Fe12Sb12O32S2 (versiliaite, Fe2+, relative to metallic iron at 298 K, for Fe, 298 K) by measurement -> isomer shift 0.85 mm/s
Ba2FeSe3 (relative to Fe metal, for Fe, 300 K) by measurement -> isomer shift 0.66 mm/s